Laboratory data

## GaAs (F-43m, zincblende, along [110])
Experimental results
longitudinal speed of sound: 5.31 km/s

## GaSb (F-43m, zincblende, along [111])
Experimental results
longitudinal speed of sound: 4.5 km/s

## NH4Cl (Pm-3m, CsCl type, hypersonic, at 13.776 GHz, along [110], 297 K)
Experimental results
longitudinal speed of sound: 4.682 km/s

## C (Fd-3m, diamond, type I, along [001], 300 K)
Experimental results
longitudinal speed of sound: 17.5 km/s

## Gd3Ga5O12 (garnet, Hill average of single-crystal constants, adiabatic, 298 K)
Experimental results
longitudinal speed of sound: 6.393 km/s

## ZnS (F-43m, zincblende, along [111])
Experimental results
longitudinal speed of sound: 5.78 km/s

## LiIO3 (hexagonal, Hill average of single-crystal elastic constants, 298 K)
Experimental results
longitudinal speed of sound: 3.864 km/s

## Al2O3 (R-3c, α-Al2O3, Hill average of single-crystal constants, 298 K)
Experimental results
longitudinal speed of sound: 10.847 km/s

## Na0.91Ca0.09Al1.09Si2.91O8 (plagioclase, along [011])
Experimental results
longitudinal speed of sound: 6.2 km/s

## Fe (isotropic medium value, 298 K)
Experimental results
longitudinal speed of sound: 5.95 km/s

## BaTiO3 (sample density 5.5 g/cm3, 293 K)
Experimental results
longitudinal speed of sound: 5.65 km/s

## CsI (along [100], 298 K)
Experimental results
longitudinal speed of sound: 2.326 km/s

## LiNbO3 (along 36° rotated Y)
Experimental results
longitudinal speed of sound: 7.08 km/s

## InSb (293 K)
Experimental results
longitudinal speed of sound: 3.59 km/s

## Sr(NO3)2 (along [100], 293 K)
Experimental results
longitudinal speed of sound: 3.98 km/s

## CdSe
Experimental results
longitudinal speed of sound: 3.63 km/s

## Rh (298 K)
Experimental results
longitudinal speed of sound: 6.194 km/s

## MoS2 (molybdenite)
Experimental results
longitudinal speed of sound: 3.9 km/s

## K2CuF4 (tetragonal, Hill average of single-crystal constants, 298 K)
Experimental results
longitudinal speed of sound: 4.42 km/s

## Bi (polycrystal, 293 K)
Experimental results
longitudinal speed of sound: 2.18 km/s

## GaAs (zincblende, along [100], 300 K)
Experimental results
longitudinal speed of sound: 4.73 km/s

## (ZrO2)0.835(Y2O3)0.165 (Fm-3m, fluorite, Hill average from single-crystal constants, 298 K)
Experimental results
longitudinal speed of sound: 7.312 km/s

## Al0.1CrFeCoNi (polycrystal, fcc, as-cast)
Experimental results
longitudinal speed of sound: 5.905 km/s

## SiO2 (amorphous, annealed glass, 298 K)
Experimental results
longitudinal speed of sound: 5.947 km/s

## KBr (Fm-3m, rock salt, Hill average of single-crystal constants, 300 K)
Experimental results
longitudinal speed of sound: 3.051 km/s

## LiNbO3 (along c)
Experimental results
longitudinal speed of sound: 7.33 km/s

## Al2O3 (R-3c, corundum)
Experimental results
longitudinal speed of sound: 10.855 km/s

## SiO2 (P42/mnm, stishovite, Hill average from single-crystal constants, 298 K)
Experimental results
longitudinal speed of sound: 11.771 km/s

## TlBr (along [110], 293 K)
Experimental results
longitudinal speed of sound: 2.12 km/s

## Ni (polycrystal)
Experimental results
longitudinal speed of sound: 5.732 km/s

## SrO (Hill average of single-crystal elastic constants, 80 K)
Experimental results
longitudinal speed of sound: 5.899 km/s

## CdTe (low temperature, along [110])
Experimental results
longitudinal speed of sound: 3.41 km/s